formula	Debye temperature (experimental) [K]
MgO (mostly from low-temperature calorimetry)	890
Li (fitted where Cv is about half the Dulong-Petit value, calorimetric)	400
Pb0.05Sn0.95Te (Fm-3m, 6.7e+19 carriers per cm³, NaCl type, elastic)	187.1
TeO2 (amorphous, elastic, 298 K)	249
Zr0.7Ni0.3	203
Ar (solid, near 0 K, from T^3 law, calorimetric)	93
NaF (Fm-3m, NaCl structure, from Debye-Waller factors, diffraction, 298 K)	426
Nb (mostly from very low temperature heat capacity, calorimetric)	275
NaCl (Fm-3m, NaCl type, approximate, temperature dependent)	300
Cl2 (solid, from heat capacity near T = half theta, calorimetric)	115
TiC	841
Tl (hexagonal, mean characteristic temperature)	100
Sc (about 99.8% purity, specimen I, calorimetric)	344
Sn (grey, calorimetric)	212
CdS (300 K)	210
Sn (I41/amd, white, fitted where Cv is about half the Dulong-Petit value, calorimetric)	170
W (cubic)	390
Au (average value)	185
Al (effective value at T, electronic specific heat not subtracted, calorimetric, 24 K)	411
RbCl (Fm-3m, rock salt, Hill average of single-crystal elastic constants, elastic, 298 K)	167.5
InSb (listed as high-temperature value)	205
Sn (white, Debye fit where cv is half the Dulong-Petit value, calorimetric)	170
In (fitted to heat capacity near half the Dulong-Petit value, calorimetric)	129
Si (mostly from low-temperature calorimetry)	645